Experimental results

Experiment gives Au2Hg (hexagonal, synthetic) a unit cell of a = 13.98 Å, c = 17.2 Å.
Experiment gives As14Mg14Pt72 (P4/mmm, powder, TlAsPd5 type) a unit cell of a = 3.912 Å, c = 6.89 Å.
Experiment gives NpSe (Fm-3m, NaCl type, 298 K) a unit cell of a = 5.805 Å.
Experiment gives PrMn2Si2 (I4/mmm, powder, ThCr2Si2 type, 293 K) a unit cell of a = 4.03 Å, c = 10.559 Å.
Experiments find that Mn23C6 (face-centred cubic) has a unit cell of a = 10.57 Å.
Experiments find that Sc1.95Gd0.05Mo3O12 (powder, orthorhombic Sc2Mo3O12 type) has a unit cell of a = 13.264 Å, b = 9.553 Å, c = 9.646 Å.
Experiment gives BaFe12O19 (P63/mmc, magnetoplumbite, along c, 298 K) a unit cell of c = 23.194 Å.
Experiments find that Tb2(WO4)3 has a unit cell of a = 7.646 Å, c = 11.356 Å.
Experiment gives NiTi a unit cell of a = 2.998 Å.
Experiments find that LaBe13 has a unit cell of a = 10.44 Å.
Experiment gives Fe2P (P-62m, C22 type) a unit cell of a = 5.87 Å, c = 3.45 Å.
Experiments find that Ag2PbGeS4 (orthorhombic) has a unit cell of c = 6.768 Å.
Experiment gives GdSr2RuCu2O8 (powder, as-prepared) a unit cell of a = 3.838 Å, c = 11.57 Å.
Experiment gives Ta2Rb2H(PO4)2(P5O16) a unit cell of a = 5.173 Å, b = 18.458 Å, c = 10.803 Å.
Experiment gives PbO (massicot) a unit cell of a = 5.5 Å, b = 4.74 Å, c = 5.88 Å.
Experiments find that CaAl2Si2O8 (anorthite) has a unit cell of a = 8.18 Å, b = 12.87 Å, c = 14.18 Å.
Experiment gives Ti6Sn5 (hexagonal) a unit cell of a = 9.22 Å, c = 5.69 Å.
Experiment gives Tl4(CO3)(Pt(CN)4) (tetragonal) a unit cell of a = 14.008 Å, c = 6.484 Å.
Experiments find that RhSb3 (Im-3, skutterudite, 298 K) has a unit cell of a = 9.229 Å.
Experiment gives Rb2S a unit cell of a = 7.665 Å.
Experiment gives ErBa2Cu3O6.99 (powder, orthorhombic) a unit cell of a = 3.812 Å, b = 3.876 Å, c = 11.658 Å.
Experiments find that ZnTi (Pm-3m, B2 (CsCl type)) has a unit cell of a = 3.146 Å.
Experiment gives Pb2Cu2(SO4)(SeO3)(OH)4 (munakataite) a unit cell of c = 9.281 Å.
Experiments find that LiNi0.5Mn1.5O4 (Fd-3m, spinel) has a unit cell of a = 8.173 Å.